Reported measurements

As2Te3 (amorphous, film, stress wave across film thickness, 295 K) | experimental | longitudinal speed of sound 1.6 km/s
NaClO3 (cubic, along [100], 298 K) | experimental | longitudinal speed of sound 4.47 km/s